Measured properties

Measurements on Ce (γ, 99.93% purity, 293 K) yield a bulk modulus of 18.85 GPa. By experiment, one obtains for AgBr (bromyrite, isothermal) a bulk modulus of 38.2 GPa. By experiment, one obtains for Li (298 K) a bulk modulus of 11.2 GPa. By experiment, one obtains for Re (P63/mmc, hcp) a bulk modulus of 372 GPa. Measurements on C (graphite, isothermal, Reuss, from equation of state, 298 K) yield a bulk modulus of 32 GPa. By experiment, one obtains for Mg0.9Si0.9Al0.2O3 (perovskite, 10% Al2O3, Birch-Murnaghan fit with K'=4, 298 K) a bulk modulus of 232 GPa. Measurements on CaF2 (Fm-3m, fluorite, mean cation polyhedral modulus, equals crystal's by symmetry) yield a bulk modulus of 86 GPa. Measurements on Si3N4 (β) yield a bulk modulus of 256 GPa. Measurements on NaF (Fm-3m, rock salt, adiabatic, from single-crystal elastic constants, 295 K) yield a bulk modulus of 48.07 GPa. Measurements on PbS (Fm-3m, galena) yield a bulk modulus of 59.3 GPa. By experiment, one obtains for KBr (Fm-3m, rock salt, isothermal, from single-crystal constants, 300 K) a bulk modulus of 14.22 GPa. By experiment, one obtains for Mn2SiO4 (Pnma, olivine, adiabatic, Hill average of single-crystal constants, 298 K) a bulk modulus of 128.8 GPa. By experiment, one obtains for CdTe a bulk modulus of 42.9 GPa. Measurements on YbAl2 (approximate, from reported compressibility) yield a bulk modulus of 47.5 GPa. By experiment, one obtains for K (Im-3m, bcc) a bulk modulus of 3.18 GPa. By experiment, one obtains for Zr a bulk modulus of 97.6 GPa.